Laboratory data

In the laboratory, SrS2O6(H2O)4 (rhombohedral) shows a density of 2.37 g/cm³. In the laboratory, ReAl4 shows a density of 6.485 g/cm³. In the laboratory, La (P63/mmc, α-La type, 298 K) shows a density of 6.15 g/cm³. According to lab measurements, Ge3Bi2Te6 (trigonal, calculated from lattice parameters) has a density of 7.111 g/cm³. In the laboratory, KAl3(SO4)2(OH)6 (R-3m, alunite, specific gravity) shows a density of 2.8 g/cm³. According to lab measurements, PbBr2 has a density of 6.6 g/cm³. According to lab measurements, MnS (Fm-3m, alabandite, calculated from cell) has a density of 4.053 g/cm³. According to lab measurements, Be2SiO4 (R-3) has a density of 2.985 g/cm³. In the laboratory, Li22Ge5 shows a density of 2.04 g/cm³. According to lab measurements, P3N3Cl6 (cyclic trimer) has a density of 1.99 g/cm³. In the laboratory, ScB2 (hexagonal) shows a density of 3.67 g/cm³. According to lab measurements, Ca3Al2(SiO4)3 (Ia-3d, grossular (tsavolite), natural gem, Cr/V-coloured) has a density of 3.61 g/cm³. In the laboratory, Tl(NH4)CdMn(SO4)3 (P213, powder, langbeinite) shows a density of 4.143 g/cm³. According to lab measurements, NaAl(SO4)2(H2O)12 (Pa-3, cubic, H4_15 type) has a density of 1.675 g/cm³. In the laboratory, Ta2O5 (amorphous, film, ion beam sputtered, DIBS coater) shows a density of 6.9 g/cm³. In the laboratory, Er (293 K) shows a density of 9.1 g/cm³.